Measurements on Fe (Im-3m, α, 1000 K) yield a linear thermal expansion coefficient of 16.6 10⁻⁶/K.
Measurements on Ti3AlC2 (312 MAX phase, along a) yield a linear thermal expansion coefficient of 8.3 10⁻⁶/K.
Measurements on Ta2N (bulk material, 293 to 1273 K) yield a linear thermal expansion coefficient of 5.2 10⁻⁶/K.
Measurements on GeO2 (amorphous) yield a linear thermal expansion coefficient of 7.7 10⁻⁶/K.
Measurements on Pt0.826Rh0.174 (composition converted from wt%, 293 to 1473 K) yield a linear thermal expansion coefficient of 11.2 10⁻⁶/K.
Measurements on Ru (along c, 823 K) yield a linear thermal expansion coefficient of 11.7 10⁻⁶/K.
Measurements on TaBe12 (mean, 80-1800 F, 300 to 1255 K) yield a linear thermal expansion coefficient of 13.7 10⁻⁶/K.
Measurements on Zr0.9Cu0.1V1.6P0.4O6.9 (cubic, 523 to 773 K) yield a linear thermal expansion coefficient of -5.857 10⁻⁶/K.
Measurements on Eu (averaged over directions, 600 K) yield a linear thermal expansion coefficient of 19.4 10⁻⁶/K.
Measurements on SiC (chemical vapour deposited) yield a linear thermal expansion coefficient of 2.2 10⁻⁶/K.
By experiment, one obtains for Zn (polycrystal, chill-cast, mean over range, 293 to 473 K) a linear thermal expansion coefficient of 33.5 10⁻⁶/K.
Measurements on CaAl2Si2O8 (anorthite, along perpendicular to (001)) yield a linear thermal expansion coefficient of 6 10⁻⁶/K.
Measurements on S (291 K) yield a linear thermal expansion coefficient of 60 10⁻⁶/K.
By experiment, one obtains for Cu (polycrystal, 99.95% pure, annealed, 298 K) a linear thermal expansion coefficient of 16.5 10⁻⁶/K.
Measurements on Al2O3 (ceramic, 99.8% alumina, commercial grade, 298 to 473 K) yield a linear thermal expansion coefficient of 6.7 10⁻⁶/K.
Measurements on CaO (293 to 1473 K) yield a linear thermal expansion coefficient of 13.6 10⁻⁶/K.
Measurements on TiC (Fm-3m, NaCl type, 285 to 543 K) yield a linear thermal expansion coefficient of 7.86 10⁻⁶/K.
Measurements on Al (typical value, 298 K) yield a linear thermal expansion coefficient of 23.6 10⁻⁶/K.
By experiment, one obtains for Ru (P63/mmc, hcp, in the basal plane) a linear thermal expansion coefficient of 7.2 10⁻⁶/K.
By experiment, one obtains for CaAl2Si2O8 (anorthite, mean coefficient) a linear thermal expansion coefficient of 4.3 10⁻⁶/K.
By experiment, one obtains for SiC (ceramic, hot-pressed, density 3.19-3.20 g/cm3, 293 to 1273 K) a linear thermal expansion coefficient of 4.8 10⁻⁶/K.
By experiment, one obtains for SiO2 (α-quartz, along a) a linear thermal expansion coefficient of 13.3 10⁻⁶/K.
By experiment, one obtains for Co (99.2% purity, 293 to 373 K) a linear thermal expansion coefficient of 12.5 10⁻⁶/K.
By experiment, one obtains for Ba8Cu4.5Si41.5 (Pm-3n, type-I clathrate, 150 to 300 K) a linear thermal expansion coefficient of 7.07 10⁻⁶/K.